Researchers measured CaAl2Si2O8 (P-1, anorthite, pressure derivative fixed at 4, 298 K) and found that its bulk modulus is 83.4 GPa. When Al2SiO5 (Pnnm, andalusite, adiabatic, Hill average from single-crystal elastic constants, 298 K) is measured, the bulk modulus is 161.96 GPa.